Krypton possesses a band gap of 11.61 eV.

E_g(KTaO3 (perovskite)) = 3.57 eV.